Experiments find that Pd (298 K) has a heat capacity of 25.86 J/(mol K).
Experiment gives GeO2 (hexagonal) a heat capacity of 52.1 J/(mol K).